Measured properties

- TlNO3 (at 400 MHz): static permittivity (experimental) 16.5
- Ba0.96Ca0.04Ti0.95Zr0.05O3 (ceramic): static permittivity (experimental) 2070
- NH4H2AsO4 (clamped, along c): static permittivity (experimental) 13
- PbNb2O6 (ceramic, poled ceramic, along poling axis, ultrasonic frequency, along c, 298 K): static permittivity (experimental) 225